When Al2O3 (sapphire, for Cr, 1473 K) is measured, the diffusion coefficient is 3.64e-14 cm²/s. Researchers measured Si (intrinsic, inert Ar anneal, for Sb, 1273 K) and found that its diffusion coefficient is 1.28e-15 cm²/s. Researchers measured Cu0.971In0.029 (intrinsic diffusion coefficient, for Cu, 1005 K) and found that its diffusion coefficient is 6.2e-11 cm²/s. When Si (amorphous, approximate value, free diffusion without trapping, for H, 673 K) is measured, the diffusion coefficient is 7e-14 cm²/s. When Si (for P, 1373 K) is measured, the diffusion coefficient is 2e-13 cm²/s. Researchers measured Cu0.88Zn0.12 (α, partial (intrinsic) coefficient from interdiffusion with markers, for Zn, 1128 K) and found that its diffusion coefficient is 2.6e-09 cm²/s. Researchers measured Cr2O3 (lattice diffusion, oxygen activity 2e-6, for Cr, 1573 K) and found that its diffusion coefficient is 2.8e-16 cm²/s. Researchers measured GaAs (doped oxide source, no arsenic overpressure, for Sn, 1273 K) and found that its diffusion coefficient is 1.8e-13 cm²/s. When GaAs (effective value at surface Zn concentration about 1e20 cm-3, 10 s rapid thermal pulse, from junction depth, for Zn, 1048 K) is measured, the diffusion coefficient is 4e-11 cm²/s. Researchers measured C (diamond, boron-doped, [B] = 5e20 cm-3, erfc profile fit, for H, 973 K) and found that its diffusion coefficient is 1.1e-12 cm²/s. Researchers measured Si (effective, B-doped 8e19 cm-3, for Cu, 973 K) and found that its diffusion coefficient is 3e-05 cm²/s. Researchers measured AgCl (interdiffusion, for Na, 511 K) and found that its diffusion coefficient is 4.1e-11 cm²/s. When Fe (α, for C, 234 K) is measured, the diffusion coefficient is 5.56e-21 cm²/s. When Pr2NiO4 (Ruddlesden-Popper, tracer diffusion, oxygen-excess Pr2NiO4+delta, approximate value, for O, 973 K) is measured, the diffusion coefficient is 6e-08 cm²/s. Researchers measured La2Ni0.9Fe0.1O4 (K2NiF4 type, tracer self-diffusion, oxygen-hyperstoichiometric (O4+delta), for O, 1073 K) and found that its diffusion coefficient is 1.1e-07 cm²/s. Researchers measured La0.6Sr0.4Co0.8Fe0.2O3 (tracer diffusion, for O, 1173 K) and found that its diffusion coefficient is 3e-07 cm²/s. When ZrSiO4 (zircon, natural radiation-damaged crystals, from local fit to measured points, for He, 512 K) is measured, the diffusion coefficient is 1.87e-16 cm²/s. When Ni0.4Mg0.6O (Fm-3m, rock salt, chemical interdiffusion coefficient, NiO-MgO couple in air, at 40 at% Ni, for Ni, 1643 K) is measured, the diffusion coefficient is 6.5e-11 cm²/s. Researchers measured Ag0.835Cd0.165 (partial (intrinsic) coefficient in concentration gradient, for Cd, 1073.5 K) and found that its diffusion coefficient is 7.79e-09 cm²/s. When Ti (for C, 1055 K) is measured, the diffusion coefficient is 5e-09 cm²/s. When Si (for Al, 1473 K) is measured, the diffusion coefficient is 8e-12 cm²/s. When Si (n-type, doped with 1e20 cm-3 P, for Co, 1073 K) is measured, the diffusion coefficient is 1.2e-07 cm²/s. Researchers measured Ag0.665Au0.134Pd0.204 (ternary interdiffusion coefficient, direct term, Ag as dependent component, for Pd, 1048 K) and found that its diffusion coefficient is 4.16e-11 cm²/s. When CoO (chemical diffusion coefficient, Cr-doped x=3.86e-3, in air, for Co, 1373 K) is measured, the diffusion coefficient is 2.44e-06 cm²/s. When Fe (γ, interstitial, for C, 1273 K) is measured, the diffusion coefficient is 6.7e-07 cm²/s. When Al0.893Li0.107 (effective diffusivity with trapping, 3 mass% Li, for H, 873 K) is measured, the diffusion coefficient is 1.07e-05 cm²/s. Researchers measured Pd0.18Au0.22Ag0.6 (partial (direct) coefficient in ternary alloy, Pd as dependent component, for Au, 1048 K) and found that its diffusion coefficient is 1.09e-11 cm²/s. When Cu0.775Zn0.225 (for Zn, 1058 K) is measured, the diffusion coefficient is 5.1e-09 cm²/s. When Ti0.8672Mo0.1145Zr0.0183 (Im-3m, bcc, ternary interdiffusion, main coefficient ZrZr, Ti as solvent, for Zr, 1373 K) is measured, the diffusion coefficient is 1.62e-09 cm²/s. When Pb (initial concentration 2 at% Sn, for Sn, 558 K) is measured, the diffusion coefficient is 1.6e-10 cm²/s. Researchers measured Cu0.983In0.017 (intrinsic diffusion coefficient, for In, 1005 K) and found that its diffusion coefficient is 1.9e-10 cm²/s. When Ti (P63/mmc, α, for C, 1055 K) is measured, the diffusion coefficient is 4.75e-09 cm²/s.